{"formula": "CuSO4 (298 K)", "source": "measured", "heat capacity [J/(mol K)]": 99}
{"formula": "Fe (α, bcc, mean over 0-100 C, 273 to 373 K)", "source": "measured", "heat capacity [J/(mol K)]": 26}
{"formula": "NaF", "source": "measured", "heat capacity [J/(mol K)]": 47}
{"formula": "UO2(NO3)2(H2O)3 (298.15 K)", "source": "measured", "heat capacity [J/(mol K)]": 320}
{"formula": "Ti (298 K)", "source": "measured", "heat capacity [J/(mol K)]": 25}
{"formula": "SnSe2 (298.15 K)", "source": "measured", "heat capacity [J/(mol K)]": 77}
{"formula": "V2O5 (298.15 K)", "source": "measured", "heat capacity [J/(mol K)]": 131}
{"formula": "SnO2 (298 K)", "source": "measured", "heat capacity [J/(mol K)]": 53}
{"formula": "Li2SO4 (P21/c, alpha, 298.15 K)", "source": "measured", "heat capacity [J/(mol K)]": 118}
{"formula": "Ti (298 K)", "source": "measured", "heat capacity [J/(mol K)]": 25}
{"formula": "Y2O3 (273 to 373 K)", "source": "measured", "heat capacity [J/(mol K)]": 97}
{"formula": "Al2O3 (corundum, 273 K)", "source": "measured", "heat capacity [J/(mol K)]": 73}
{"formula": "Na (mean over the range, 273 to 373 K)", "source": "measured", "heat capacity [J/(mol K)]": 29}
{"formula": "P (white, 298 K)", "source": "measured", "heat capacity [J/(mol K)]": 24}
{"formula": "Fe (α bcc, 273 to 373 K)", "source": "measured", "heat capacity [J/(mol K)]": 25}
{"formula": "NaBO2 (298 K)", "source": "measured", "heat capacity [J/(mol K)]": 66}
{"formula": "RbI", "source": "measured", "heat capacity [J/(mol K)]": 53}
{"formula": "Li (bcc, 293 K)", "source": "measured", "heat capacity [J/(mol K)]": 25}
{"formula": "Be (I-70A commercial grade)", "source": "measured", "heat capacity [J/(mol K)]": 16}
{"formula": "Pt (commercial purity, 273 K)", "source": "measured", "heat capacity [J/(mol K)]": 26}
{"formula": "Al2O3 (273 K)", "source": "measured", "heat capacity [J/(mol K)]": 74}
{"formula": "K2SO4 (273 K)", "source": "measured", "heat capacity [J/(mol K)]": 128}
{"formula": "Ir", "source": "measured", "heat capacity [J/(mol K)]": 27}
{"formula": "Pb (mean over range, 293 to 373 K)", "source": "measured", "heat capacity [J/(mol K)]": 26}